| compound | unit cell, lab-measured |
|---|---|
| Fe3(PO4)2(OH)2 (lipscombite, synthetic, tetragonal subcell) | a = 5.302 Å, c = 12.88 Å |
| Cd4GeSe6 (monoclinic) | b = 7.409 Å |
| Al4Ce (orthorhombic) | b = 13.025 Å |
| Sn2SI2 (β, orthorhombic) | a = 17.51 Å |
| Si3N4 (P31c, powder, α) | a = 7.755 Å, c = 5.621 Å |
| SrZrO3 (perovskite) | a = 4.1 Å |
| BaC2 (I4/mmm, CaC2 type) | a = 4.4 Å, c = 7.04 Å |
| RbTiOPO4 | a = 13.03 Å, b = 6.53 Å, c = 10.57 Å |
| NaCeF4 (P-6, hexagonal, low-temperature) | a = 6.131 Å, c = 3.776 Å |
| TiB2 (hexagonal) | a = 3.028 Å |
| ZnIn2S4 (polytype XIV) | c = 172.76 Å |
| Na2Ti6O13 | a = 15.131 Å, b = 3.745 Å, c = 9.159 Å |
| Hf (β, cubic, high-temperature phase) | a = 3.62 Å |
| Sb5O7I (4MA (eta)) | a = 6.765 Å, b = 25.462 Å, c = 13.402 Å |
| Sm(OH)2Cl (1s monoclinic) | c = 6.756 Å |
| HfS3 (ZrSe3 type) | a = 5.1 Å |